MnO (Fm-3m, rock salt, adiabatic, 296 K) by measurement -> bulk modulus 147.27 GPa
Mg2SiO4 (adiabatic, isotropic average, 1200 K) by measurement -> bulk modulus 112.9 GPa
CaF2 (cubic, 200 K) by measurement -> bulk modulus 93.3 GPa
MgO (Fm-3m, periclase, isothermal, 298 K) by measurement -> bulk modulus 159.8 GPa
Re by measurement -> bulk modulus 368 GPa
SrTiO3 by measurement -> bulk modulus 176 GPa
Mg2SiO4 (forsterite) by measurement -> bulk modulus 122.6 GPa
NaCl by measurement -> bulk modulus 24.4 GPa
Ce (γ, 99.93% purity, 293 K) by measurement -> bulk modulus 18.85 GPa
La3S4 by measurement -> bulk modulus 74 GPa
InAs (cubic) by measurement -> bulk modulus 58 GPa
Al2O3 (ceramic, 99.9% Al2O3, 298 K) by measurement -> bulk modulus 228 GPa